Laboratory data

In the laboratory, Ti (Im-3m, β, for C, 1573 to 1873 K) shows an activation energy of diffusion of 0.98 eV. In the laboratory, Ni (for H, 473 to 693 K) shows an activation energy of diffusion of 0.41 eV. In the laboratory, PbI2 (for Pb, 388 to 598 K) shows an activation energy of diffusion of 1.3 eV. According to lab measurements, CdO (for O, 913 to 1093 K) has an activation energy of diffusion of 4 eV. In the laboratory, NiCr2O4 (for Fe) shows an activation energy of diffusion of 2.6 eV. In the laboratory, Fe (Im-3m, α (bcc), low-temperature value, ferromagnetic state, for Fe) shows an activation energy of diffusion of 2.9 eV. In the laboratory, PbS (1e+18 carriers per cm³, p-type, for Ni) shows an activation energy of diffusion of 0.96 eV. In the laboratory, Nb (bcc, for Nb) shows an activation energy of diffusion of 4.1 eV. According to lab measurements, SiO2 (amorphous, water diffusing in silica, for H2O) has an activation energy of diffusion of 0.79 eV. According to lab measurements, InP (film, out-diffusion from Fe-doped substrate into LPE layer, for Fe, 873 to 983 K) has an activation energy of diffusion of 3.4 eV. According to lab measurements, Zr (α, for H, 723 to 973 K) has an activation energy of diffusion of 0.41 eV. According to lab measurements, Si (neutral-vacancy component of diffusivity, for B) has an activation energy of diffusion of 3.5 eV. According to lab measurements, Ni (for Ni) has an activation energy of diffusion of 2.7 eV. According to lab measurements, Si (low dopant concentration, for Al, 1273 to 1623 K) has an activation energy of diffusion of 3.4 eV. In the laboratory, GaP (for Cr, 1173 to 1403 K) shows an activation energy of diffusion of 1.2 eV. According to lab measurements, Pb (for Pb) has an activation energy of diffusion of 1.1 eV.